[measured] SiO2 (high tridymite, orthorhombic, 473 K): density = 2.2 g/cm³
[measured] TiAl (given as specific gravity): density = 3.8 g/cm³